Laboratory data

composition, source, unit cell
ZnY6Si2S14 (hexagonal), lab-measured, c = 5.64 Å
"NiRh2Se4 (monoclinic, 298 K)", lab-measured, "a = 6.28 Å, b = 3.648 Å"